## CaRh2 (Fd-3m, C15)
Experimental results
superconducting temperature: 6.4 K

## Hf
Experimental results
superconducting temperature: 0.12 K

## LaRhSi3 (bulk transition)
Experimental results
superconducting temperature: 2.16 K

## Cu2.6Mo6Se8 (Chevrel)
Experimental results
superconducting temperature: 4.6 K

## LaPt4Ge12 (Im-3, filled skutterudite)
Experimental results
superconducting temperature: 8.27 K

## TlBa2Ca2Cu3O9 (P4/mmm, Tl-1223)
Experimental results
superconducting temperature: 110 K

## Ta55Ir45 (amorphous)
Experimental results
superconducting temperature: 3.39 K

## Bi2Sr2Ca2Cu3O10 (film, high-Tc phase (2223), zero resistance, as-deposited film, estimated Bi content 2.01, oxygen content not determined)
Experimental results
superconducting temperature: 98.3 K

## RhHf2
Experimental results
superconducting temperature: 1.9 K

## NbO
Experimental results
superconducting temperature: 1.3 K

## V
Experimental results
superconducting temperature: 5.52 K

## YbMo6S8 (upper end (onset) of transition range, zero pressure)
Experimental results
superconducting temperature: 9.19 K